{"formula": "TiC (50-100 g load)", "source": "experimental", "microindentation hardness [kgf/mm²]": 2900}
{"formula": "Bi2Te4Ge", "source": "experimental", "microindentation hardness [kgf/mm²]": 47}